Values from experiment

composition	density (experimental) [g/cm³]
Re2O7 (Pmma, orthorhombic)	6.103
CsCl (288 to 298 K)	3.97
Lu2SiO5 (scintillator crystal)	7.4
ThO2 (fcc)	10.05
KMgCl3(H2O)6 (Pnna, carnallite, X-ray density from cell)	1.598
Ca3N2 (cubic)	2.64
Fe3(PO4)2(H2O)8 (C2/m, vivianite, calculated from X-ray cell)	2.71
Ca2B6O11(H2O)5 (colemanite, monoclinic)	2.42
Cu0.540Ni0.460 (nominal Cu-44 wt% Ni)	9
LiAlSi2O6 (spodumene, natural gem)	3.18
NiP2	4.62
Al2O3 (corundum, mean value for mineral)	4.03
HgI2 (red, tetragonal, 298 K)	6.28
LiAlSi2O6 (γ-spodumene (β-quartz type), flux grown, slightly silica-deficient, 0.4-0.5 wt.% V)	2.39
Na2Mn(SO4)2(H2O)2 (P21/c)	2.824
Ba3Mg2Fe24O41 (Z-type, X-ray density)	5.2
MnSO4 (Cmcm, α, X-ray density)	3.47
K (78 K)	0.896
Ag2CrO4 (orthorhombic)	5.625
CeB6 (Pm-3m, D2_1)	4.801
NaCl(H2O)2 (P21/c, hydrohalite)	1.63
Al6Si2O13 (ceramic, mullite, theoretical (pore-free) density, 298 K)	3.18
SiO2 (amorphous, fused silica, 298 K)	2.203
CdS (P63mc, greenockite (wurtzite), calculated from X-ray cell)	4.82
SrAl3(PO4)(SO4)(OH)6 (R-3m, svanbergite, from X-ray cell)	3.29
BN (hexagonal h-BN)	2.286
MgCO3(H2O)5 (lansfordite, calculated from crystal cell)	1.73
Na6Ca2(Al6Si6O24)(SO4)2 (haüyne, calculated from X-ray cell, 293 K)	2.41
Ce (β (hexagonal), 298 K)	6.749
CsH (Fm-3m, B1)	3.4
MgSiO2(OH)2 (phase H)	3.466
UO2 (288 to 298 K)	10.9